Researchers measured NaCl (rock salt, 373 K) and found that its thermal conductivity is 4.849 W/(m K).
When Ge (polycrystal, 200 K) is measured, the thermal conductivity is 97 W/(m K).
Researchers measured Al2O3 (ceramic, 1873 K) and found that its thermal conductivity is 5.86 W/(m K).
When S (293 K) is measured, the thermal conductivity is 0.25 W/(m K).
Researchers measured Cu2ZnSnSe4 (I-42m, stannite, 298 K) and found that its thermal conductivity is 3.2 W/(m K).
When Si (273 K) is measured, the thermal conductivity is 170 W/(m K).
Researchers measured Cu0.706Zn0.294 (100 K) and found that its thermal conductivity is 70 W/(m K).
Researchers measured Cu0.686Zn0.314 (approximate value, 273 K) and found that its thermal conductivity is 110 W/(m K).
Researchers measured ThO2 (1273 K) and found that its thermal conductivity is 3 W/(m K).
Researchers measured Al2O3 (R-3c, ceramic, α (corundum), 99% Al2O3 ceramic) and found that its thermal conductivity is 37.7 W/(m K).
When Si3N4 (ceramic, sintered with additives, highest of several additive systems) is measured, the thermal conductivity is 101.5 W/(m K).
When Ca0.95Yb0.05F2.05 (Fm-3m, fluorite, CaF2 doped with 5% Yb3+) is measured, the thermal conductivity is 5.2 W/(m K).